Reported measurements

Experiments find that Au (293 K) has a thermal conductivity of 296 W/(m K).

Experiment gives Na0.46Ca0.54Al1.54Si2.46O8 (polycrystal, plagioclase, average over crystal orientations, 298 K) a thermal conductivity of 1.5 W/(m K).

Experiments find that Al23O27N5 (ceramic, ALON, cubic, 300 K) has a thermal conductivity of 13 W/(m K).

Experiments find that C60 (fcc fullerene, 298 K) has a thermal conductivity of 0.4 W/(m K).

Experiments find that BeO (ceramic, 99.5% purity, 300 K) has a thermal conductivity of 250 W/(m K).

Experiment gives MgO (ceramic, typical insulator ceramic) a thermal conductivity of 40 W/(m K).

Experiment gives U (1073 K) a thermal conductivity of 46 W/(m K).

Experiments find that TiB2 (typical value, 873.2 K) has a thermal conductivity of 63 W/(m K).

Experiments find that CdS (impurities at least 1e16 cm-3, along c, 80 K) has a thermal conductivity of 97 W/(m K).

Experiments find that MgAl2O4 (ceramic, spinel) has a thermal conductivity of 15 W/(m K).

Experiment gives MgB2 (maximum, residual resistivity 2.05 uohm cm, 70 K) a thermal conductivity of 120 W/(m K).

Experiments find that BeO (ceramic, 3-7% porosity, 373 K) has a thermal conductivity of 209 W/(m K).

Experiment gives ZnS (polycrystal, 327 K) a thermal conductivity of 16 W/(m K).

Experiments find that Zn (cast, 298 K) has a thermal conductivity of 112 W/(m K).

Experiments find that Ge (77 K) has a thermal conductivity of 360 W/(m K).

Experiments find that Nb2AlC (298 K) has a thermal conductivity of 29 W/(m K).

Experiment gives NaN3 (polycrystal, pressed pellet, density 1.765 g/cm3, 341 K) a thermal conductivity of 1.1 W/(m K).

Experiment gives Al (Fm-3m, fcc, 273 K) a thermal conductivity of 236 W/(m K).

Experiments find that Cu (oxygen-free, 99.95%, 293 to 373 K) has a thermal conductivity of 397 W/(m K).

Experiments find that Zr (323 K) has a thermal conductivity of 20 W/(m K).

Experiment gives C (graphite, along c) a thermal conductivity of 6 W/(m K).

Experiment gives Y1.94Yb0.06O3 (Ia-3, bixbyite, 3 mol% Yb doped, 298 K) a thermal conductivity of 7.4 W/(m K).

Experiments find that Y3Al5O12 (doped with 1 at.% Nd, 298 K) has a thermal conductivity of 13 W/(m K).

Experiment gives Sr0.52Ba0.48Nb2O6 (along a, 130 K) a thermal conductivity of 1.1 W/(m K).

Experiment gives Yb0.2Lu1.8O3 (10 at.% Yb doped) a thermal conductivity of 11 W/(m K).

Experiments find that SiO2 (low quartz (β-quartz in source's naming), in the basal plane, 273 K) has a thermal conductivity of 7.2 W/(m K).

Experiments find that CaF2 (fluorite, 300 K) has a thermal conductivity of 9.7 W/(m K).

Experiment gives PbSe (1e+20 carriers per cm³, face-centred cubic, lattice part, n-type, 1% Sb-doped, 298 K) a thermal conductivity of 2.6 W/(m K).

Experiment gives SiC (polycrystal, β, CVD material) a thermal conductivity of 300 W/(m K).

Experiment gives Ir (150 K) a thermal conductivity of 159 W/(m K).

Experiments find that Si (diamond) has a thermal conductivity of 138 W/(m K).

Experiment gives LiH (300 K) a thermal conductivity of 14 W/(m K).